Experiments find that Ti2SnC (polycrystal, 211 MAX phase) has a linear thermal expansion coefficient of 10 10⁻⁶/K.
Experiments find that Y2Mo3O12 (298 to 1200 K) has a linear thermal expansion coefficient of -9.4 10⁻⁶/K.
Experiment gives Si3N4 (P31c, α, 298 to 1273 K) a linear thermal expansion coefficient of 2.8 10⁻⁶/K.
Experiment gives SiO2 (cristobalite, mean over range including alpha-beta transition, 293 to 573 K) a linear thermal expansion coefficient of 50 10⁻⁶/K.